Reported measurements

Experiment gives CaAl4O7 (373 to 1473 K) a linear thermal expansion coefficient of 4.5 10⁻⁶/K.
Experiment gives Al2O3 (powder, along c, 293 to 773 K) a linear thermal expansion coefficient of 7.7 10⁻⁶/K.
Experiment gives Mn3Cu0.5Ge0.5N (antiperovskite, 298 K) a linear thermal expansion coefficient of -12 10⁻⁶/K.
Experiment gives BeO (mean linear coefficient, 273 to 1273 K) a linear thermal expansion coefficient of 9 10⁻⁶/K.
Experiments find that Al5BO9 (ceramic, along c, 777 to 1473 K) has a linear thermal expansion coefficient of 6.7 10⁻⁶/K.
Experiments find that La9.67Si4.5Al1.5O25.75 (P-3, ceramic, apatite, 96.7% dense, 373 to 1173 K) has a linear thermal expansion coefficient of 9.99 10⁻⁶/K.
Experiments find that NaF (Fm-3m, 300 K) has a linear thermal expansion coefficient of 33.5 10⁻⁶/K.
Experiment gives SiC (ceramic, density 3.1 g/cm3, 298 to 1173 K) a linear thermal expansion coefficient of 3.8 10⁻⁶/K.
Experiment gives NaBr (Fm-3m, NaCl structure, 500 K) a linear thermal expansion coefficient of 48.1 10⁻⁶/K.
Experiments find that AlN (polycrystal, 298 to 1273 K) has a linear thermal expansion coefficient of 5.6 10⁻⁶/K.
Experiment gives Cs0.7V0.1Al0.8Si2.1O6 (pollucite, 303 to 773 K) a linear thermal expansion coefficient of 0.9 10⁻⁶/K.
Experiments find that Al2TiO5 (orthorhombic, along b) has a linear thermal expansion coefficient of 19 10⁻⁶/K.
Experiments find that SiO2 (low quartz, in the basal plane, 273 to 833 K) has a linear thermal expansion coefficient of 24 10⁻⁶/K.
Experiments find that MgCO3 (magnesite, along a, 297 to 773 K) has a linear thermal expansion coefficient of 6.75 10⁻⁶/K.
Experiment gives TiSi (293 to 643 K) a linear thermal expansion coefficient of 8.8 10⁻⁶/K.
Experiment gives Al2O3 (R-3c, sapphire, in the basal plane, 300 K) a linear thermal expansion coefficient of 4.8 10⁻⁶/K.